{"formula": "Ni (99.5% pure)", "source": "measured", "melting point [°C]": 1452}
{"formula": "Pt0.892Rh0.108 (thermocouple alloy, 6 wt% Rh)", "source": "measured", "melting point [°C]": 1810}
{"formula": "Bi2Fe4O9 (incongruent)", "source": "measured", "melting point [°C]": 960}
{"formula": "CaS", "source": "measured", "melting point [°C]": 2450}
{"formula": "NH4HCO3 (very rapid heating)", "source": "measured", "melting point [°C]": 107.5}
{"formula": "TaBr5", "source": "measured", "melting point [°C]": 256}
{"formula": "(Ge(H2PO2)2)3GeI2", "source": "measured", "melting point [°C]": 120}
{"formula": "PtF6 (rhombic)", "source": "measured", "melting point [°C]": 61.3}
{"formula": "Si (diamond)", "source": "measured", "melting point [°C]": 1415}
{"formula": "AgGaSe2", "source": "measured", "melting point [°C]": 840}
{"formula": "Ag2S", "source": "measured", "melting point [°C]": 841}
{"formula": "ICl (α)", "source": "measured", "melting point [°C]": 27.5}
{"formula": "HBO2 (α, orthorhombic)", "source": "measured", "melting point [°C]": 176}
{"formula": "Si (crystalline)", "source": "measured", "melting point [°C]": 1415}
{"formula": "Al (rounded to nearest 10 C)", "source": "measured", "melting point [°C]": 660}
{"formula": "KCl (sylvite)", "source": "measured", "melting point [°C]": 771}
{"formula": "YBa2Cu3O7 (incongruent (peritectic))", "source": "measured", "melting point [°C]": 1005}
{"formula": "K2Cr2O7", "source": "measured", "melting point [°C]": 397.5}
{"formula": "K (cubic)", "source": "measured", "melting point [°C]": 62.3}
{"formula": "PCl3Br18", "source": "measured", "melting point [°C]": 24.5}
{"formula": "Tb(NO3)3(H2O)6", "source": "measured", "melting point [°C]": 89}
{"formula": "Ag3PO4 (cubic)", "source": "measured", "melting point [°C]": 849}
{"formula": "Se (gray)", "source": "measured", "melting point [°C]": 220.5}
{"formula": "Cs2LiYCl6 (Ce-doped scintillator)", "source": "measured", "melting point [°C]": 640}